Experiments find that C (amorphous, film, sp2-rich a-C, unhydrogenated, 300 W RF power, optical absorption) has an optical gap of 1.46 eV.

Experiment gives CdSe (300 K) an optical gap of 1.73 eV.

Experiment gives CuSCN (film, SILAR-grown, UV absorption) an optical gap of 3.72 eV.

Experiments find that IrP2 (powder, arsenopyrite, approximate, diffuse reflectance, 295 K) has an optical gap of 1.0 eV.

Experiment gives SnS (film, indirect, (111)-oriented, electron-beam deposited) an optical gap of 1.23 eV.

Experiments find that BaTiO3 (tetragonal, absorption edge at k about 1000 cm-1, polarized optical absorption, in the basal plane, 298 K) has an optical gap of 3.27 eV.

Experiments find that Ge20Sb10Se70 (amorphous) has an optical gap of 1.77 eV.

Experiment gives KCl an optical gap of 7.6 eV.

Experiments find that Cu2S (film) has an optical gap of 1.2 eV.

Experiments find that CdS (film, electrodeposited, annealed at 400 C, optical absorption) has an optical gap of 2.35 eV.

Experiments find that ZnO (P63mc, film, 9.9e+19 carriers per cm³, wurtzite, direct, 0.5 at.% F-doped, n-type, band-filling shifted, Tauc plot) has an optical gap of 3.38 eV.

Experiment gives Cu2Mg0.6Zn0.4SnS4 (film, direct, polycrystalline film, UV-vis absorption, 298 K) an optical gap of 1.29 eV.